Measured properties

formula	heat capacity (experimental) [J/(mol K)]
Mo2B5 (rhombohedral/hexagonal)	130
Re (298 K)	25.48
Al (mean specific heat)	24.2
Zr (298 K)	24.6
SiO2 (cristobalite, 297.3 K)	44.4
HgSe (α, 298 K)	54.4
Cu (source labels it constant volume, 298 K)	24.6
Ba(BrO3)2(H2O) (298.15 K)	221.3
Mg (P63/mmc, hcp, 300 K)	24.86
CsI (Pm-3m, CsCl type)	51.52
Sn (α, 298 K)	25.3
LiCl (Fm-3m, B1, 298.15 K)	48.03
VBr3 (298.15 K)	101.7
Dy (298 K)	27.6
Co (288 to 373 K)	25.4
SiO2 (C2/c, coesite, 298 K)	45.43
P4O10 (298.15 K)	215.6
La (α, 300 K)	27.4
CoBr2 (P-3m1, C6, 298 K)	74.3
S (crystalline, mean 0-100 C, 273 to 373 K)	22.4
Be2SiO4 (R-3, phenakite, 298.15 K)	93.5
Pt (1858 data)	26.4
MgF2 (P42/mnm, rutile, 298 K)	61.89
Ir (Fm-3m, fcc)	25.8
Si (273 K)	19.05
CrO3 (Ama2, orthorhombic, 298 K)	69.3
As2S3 (298 K)	116.3
SiC (ceramic, alpha, hot-pressed, 298 K)	26
FeTi (298 K)	46.75
Be (293 K)	16.22
Pb (approximate, constant pressure)	26.9
Dy2O3 (298 K)	108